Experimental results

U(SO4)2 by measurement -> Curie-Weiss temperature -140 K
Pd (Fm-3m, fcc, from high-temperature Curie-Weiss fit) by measurement -> Curie-Weiss temperature -228 K
GdC82 (endohedral fullerene Gd@C82, fit over 5-200 K at 5 T) by measurement -> Curie-Weiss temperature -0.65 K
UBi2 (P4/nmm) by measurement -> Curie-Weiss temperature -53 K
Ge0.96Mn0.04Te (polycrystal, 1.2e+21 carriers per cm³, rhombohedrally distorted NaCl) by measurement -> Curie-Weiss temperature 17 K
NiCl2 (CdCl2 type) by measurement -> Curie-Weiss temperature 68.2 K
Nd by measurement -> Curie-Weiss temperature -16 K
CuVO3 (α) by measurement -> Curie-Weiss temperature -154 K
DyBa2Cu3O6.28 (tetragonal, vacuum annealed, oxygen-deficient) by measurement -> Curie-Weiss temperature -8 K
Tb (along a) by measurement -> Curie-Weiss temperature 239 K
NdS1.37 (1e+21 carriers per cm³) by measurement -> Curie-Weiss temperature 36 K
MnCl2 (R-3m, CdCl2 type, in the basal plane) by measurement -> Curie-Weiss temperature -1.8 K